{"formula": "CaAl2O4(H2O)6 (at 589 nm, in the basal plane)", "source": "experimental", "refractive index": 1.5}
{"formula": "Ni (at 406 nm, 49.75° angle of incidence, magneto-optic measurement, 298 K)", "source": "experimental", "refractive index": 1.5}
{"formula": "ThO2 (Fm-3m, at 589 nm, thorianite, fluorite type, natural mineral, index varies)", "source": "experimental", "refractive index": 2.2}
{"formula": "NaF (at 4300 nm)", "source": "experimental", "refractive index": 1.3}
{"formula": "NaCa2Al5Si5O20(H2O)6 (at 589 nm, thomsonite, middle principal value)", "source": "experimental", "refractive index": 1.5}
{"formula": "Na2HAsO4(H2O)7 (at 671 nm, Li light, least principal value)", "source": "experimental", "refractive index": 1.5}
{"formula": "ZnCO3 (R-3c, at 589 nm, smithsonite, least principal value)", "source": "experimental", "refractive index": 1.6}
{"formula": "BaMgF4 (at 532 nm, along c)", "source": "experimental", "refractive index": 1.5}
{"formula": "Ca2Mg5Si8O22(OH)2 (at 589 nm, tremolite, natural, about 5 wt% pargasite silicate, middle principal value)", "source": "experimental", "refractive index": 1.6}
{"formula": "NH4F (P63mc, at 589 nm, wurtzite (B4), along c)", "source": "experimental", "refractive index": 1.3}
{"formula": "Mn2AsO4OH (at 589 nm, middle principal value)", "source": "experimental", "refractive index": 1.8}
{"formula": "SiO2 (amorphous, film, at 436 nm)", "source": "experimental", "refractive index": 1.5}
{"formula": "CoSiF6(H2O)6 (at 656 nm, along c)", "source": "experimental", "refractive index": 1.4}
{"formula": "Ca4Al2O6(ClO3)2(H2O)10 (at 589 nm, in the basal plane)", "source": "experimental", "refractive index": 1.5}
{"formula": "MgCO3 (at 589 nm, magnesite, in the basal plane)", "source": "experimental", "refractive index": 1.7}
{"formula": "Ge (at 124 nm)", "source": "experimental", "refractive index": 0.93}
{"formula": "PbCrO4 (at 589 nm, crocoite, middle principal value)", "source": "experimental", "refractive index": 2.4}
{"formula": "Y3Al5O12 (Ia-3d, at 1338 nm, garnet, approximate, 1% Nd-doped, at laser wavelength)", "source": "experimental", "refractive index": 1.8}
{"formula": "Mg3Si4O10(OH)2 (at 589 nm, talc, mean index)", "source": "experimental", "refractive index": 1.6}
{"formula": "Fe2(TeO3)2SO4(H2O)3 (at 589 nm, poughite, greatest principal value)", "source": "experimental", "refractive index": 2}
{"formula": "YbF3 (film, at 633 nm)", "source": "experimental", "refractive index": 1.5}
{"formula": "AgI (at 589 nm, hexagonal, along c)", "source": "experimental", "refractive index": 2.2}
{"formula": "Al2O3 (film, typical passivation layer)", "source": "experimental", "refractive index": 1.6}
{"formula": "TlClO4 (Pnma, at 589 nm, orthorhombic (H2 type), least principal value)", "source": "experimental", "refractive index": 1.6}